Laboratory data

Measurements on InSb (F-43m, zinc blende, solid at melting point, 808 K) yield a density of 5.74 g/cm³.

By experiment, one obtains for YPO4 (I41/amd) a density of 4.31 g/cm³.

Measurements on CsNdO2 (P-6m2, powder, β-RbScO2 type) yield a density of 6.28 g/cm³.

Measurements on TiAl (stoichiometric binary) yield a density of 3.8 g/cm³.

Measurements on TaC yield a density of 14.1 g/cm³.

Measurements on UO2(NO3)2(H2O)6 (Cmcm) yield a density of 2.81 g/cm³.

By experiment, one obtains for Ni2P a density of 7.2 g/cm³.

Measurements on Mo2C (300 K) yield a density of 9.2 g/cm³.

By experiment, one obtains for Ti2TlC a density of 8.59 g/cm³.

Measurements on Pb (pressed, 288 K) yield a density of 11.37 g/cm³.

Measurements on NbSi2 (hexagonal, 298 K) yield a density of 5.7 g/cm³.

Measurements on NaCl (specific gravity) yield a density of 2.16 g/cm³.

Measurements on Al2SiO5 (P-1, kyanite, given as specific gravity) yield a density of 3.6 g/cm³.

Measurements on U3Si2 (P4/mbm, D5a type) yield a density of 12.1 g/cm³.

By experiment, one obtains for HgPt3O6 a density of 12.33 g/cm³.

By experiment, one obtains for Sn (293 K) a density of 7.35 g/cm³.